[measured] C (Fd-3m, diamond, 298 K): exciton binding energy = 80 meV
[measured] Mg0.36Zn0.64O (film, B exciton, independent of Mg content, 298 K): exciton binding energy = 52 meV
[measured] AlN: exciton binding energy = 48 meV
[measured] ZnS (cubic, approximate value): exciton binding energy = 36 meV
[measured] AlAs (F-43m, zincblende): exciton binding energy = 20 meV
[measured] GaP (indirect exciton, X6 series, 4.2 K): exciton binding energy = 20 meV
[measured] CuCl (γ): exciton binding energy = 190 meV
[measured] Si: exciton binding energy = 15 meV